Reported measurements

| compound | static permittivity, lab-measured |
|---|---|
| Mg0.4Cr0.35Fe0.85O2.2 (microwave; nominal composition 40MgO-17.5Cr2O3-42.5Fe2O3 mol%) | 10.3 |
| Ba2Ti9O20 (at microwave frequencies) | 38 |
| BaTiO3 (ceramic, doped with 2.5 mol% CeO2, air-fired, approximate, 298 K) | 3500 |
| Al2O3 (film, anodic oxide) | 8 |
| NaNO2 (orthorhombic, unclamped, along axis 2) | 5.5 |
| CdS (P63mc, wurtzite, directional average, 300 K) | 9.38 |
| BaBi2Ta2O9 (combustion-synthesised material) | 49 |
| Sr0.75Ba0.25Nb2O6 (tungsten bronze, at 100 MHz, along c, 298 K) | 3000 |
| CdTe (at 1 Hz-100 kHz) | 11 |
| Pr2O3 | 25 |
| SiO2 (amorphous, vitreous) | 3.78 |
| GeO2 (in the basal plane, 298 K) | 7.44 |
| GaN (along c) | 10.4 |
| Sm2.69Ca0.31Ga4.68Zr0.32O12 (Ia-3d, garnet, 298 K) | 13 |
| Ca(Yb0.5Ta0.5)O3 (ceramic, perovskite, microwave frequency) | 26 |
| Y2BaCu0.8Mg0.2O5 (ceramic, microwave frequency, cold isostatically pressed) | 9.8 |
| K0.44Bi0.44Ba0.12TiO3 (ceramic, at 10 kHz, lossy (tan delta 0.301), 298 K) | 529 |
| ZnO (hexagonal, in the basal plane) | 9.2 |
| S (mean of three axes, 293 K) | 4 |
| Al2O3 (298 K) | 10.6 |
| Ba3CuNb2O9 (ceramic, small-signal, approximate, 298 K) | 50 |
| InAs (F-43m, zincblende, 4 K) | 15.1 |
| HfO2 (tetragonal, approximate) | 28 |
| LiNbO3 (in the basal plane, 298 K) | 84 |